Experimental results

Experiment gives AgBi3S5 a unit cell of a = 13.3 Å, b = 4.05 Å, c = 16.5 Å.
Experiment gives Ca10CO3(PO4)6(H2O) (P63/m, H5_7 type) a unit cell of a = 9.42 Å, c = 6.89 Å.